KSb is characterized by a bandgap of about 0.9 eV.

With a bandgap of 0.68 eV, GaAs0.2Sb0.8 is a semiconductor.

Cs3Sb exhibits a bandgap of 1.6 eV.

Sb2Te3 is a narrow-gap material with a bandgap of around 0.3 eV.